Values from experiment

According to lab measurements, Cu (fcc, along [110]) has a Young's modulus of 131 GPa.
In the laboratory, SiO2 (film, approximate, thermal oxide) shows a Young's modulus of 70 GPa.
According to lab measurements, Ti3Al (α2, ordered hexagonal close packed) has a Young's modulus of 144.7 GPa.
In the laboratory, V shows a Young's modulus of 132.39 GPa.
In the laboratory, K (83 K) shows a Young's modulus of 3.53 GPa.
In the laboratory, SrZrO3 (ceramic) shows a Young's modulus of 170 GPa.
In the laboratory, C (diamond, industrial diamond, 200 mN load) shows a Young's modulus of 1198 GPa.
According to lab measurements, Fe (polycrystal, soft, 99.8% Fe) has a Young's modulus of 193.05 GPa.
In the laboratory, Cu0.804Al0.196 (α, fcc, 9.4 wt% Al, 293 K) shows a Young's modulus of 101.99 GPa.
In the laboratory, Al (polycrystal, rolled) shows a Young's modulus of 67.6 GPa.
According to lab measurements, SiO2 (amorphous, approximate typical value) has a Young's modulus of 68.9 GPa.
According to lab measurements, NiTi (austenite) has a Young's modulus of 53.5 GPa.
According to lab measurements, Sn (I41/amd, β, 298 K) has a Young's modulus of 50 GPa.
According to lab measurements, Mg0.06Hf0.06Al0.88N (film, in the basal plane) has a Young's modulus of 305 GPa.
According to lab measurements, Li2O (ceramic) has a Young's modulus of 140 GPa.
According to lab measurements, AlN has a Young's modulus of 374 GPa.
According to lab measurements, Al2O3 (ceramic, transparent, porosity below 0.03%, grain size about 500 nm) has a Young's modulus of 400 GPa.
In the laboratory, MgO (cubic) shows a Young's modulus of 251 GPa.
In the laboratory, CdSe (polycrystal, 298 K) shows a Young's modulus of 41 GPa.
In the laboratory, Mn (α, complex cubic) shows a Young's modulus of 200 GPa.
In the laboratory, Si0.67CN0.8 (amorphous, polymer-derived, load 250 mN, approximate) shows a Young's modulus of 121 GPa.
According to lab measurements, BeO (ceramic, sintered, density 2.8 g/cm3) has a Young's modulus of 294 GPa.
In the laboratory, SiO2 (amorphous, fused quartz) shows a Young's modulus of 72.7 GPa.
In the laboratory, SiC (ceramic, sintered) shows a Young's modulus of 410 GPa.